Measured properties

[experimental] NaCl (enthalpy per Schottky pair): Schottky defect formation energy = 2.3 eV
[experimental] KCl (enthalpy): Schottky defect formation energy = 2.5 eV
[experimental] TlCl (Pm-3m, CsCl type, per Schottky pair): Schottky defect formation energy = 1.3 eV
[experimental] LiF: Schottky defect formation energy = 2.4 eV